Reported measurements

Task: give the experimental result for Ca3Al6Si18O48(H2O)18 (epistilbite).
Answer: monoclinic angle β 124.54 °

Q: What monoclinic angle β has been measured for Pb4Ag3CuSb12S24 (nakaseite)?
A: 90 °.

Task: give the experimental result for K0.62Na0.28Fe0.30Mg2.00Al1.76Cr0.11Ti0.06Si2.67O10(OH)2 (powder, phlogopite, natural crystal, microprobe composition).
Answer: monoclinic angle β 95.9 °

Task: give the experimental result for Mg2CO3(OH)2(H2O)3 (artinite).
Answer: monoclinic angle β 99.1 °